compound, source, bulk modulus [GPa]
"UO2 (uraninite, adiabatic, 298 K)", experimental, 209